Reported measurements

When Li3K2BP4O14 (orthorhombic) is measured, the unit cell is a = 24.044 Å, b = 13.902 Å, c = 6.874 Å. Researchers measured CrMnFeCoNi (fcc, 298 K) and found that its unit cell is a = 3.594 Å.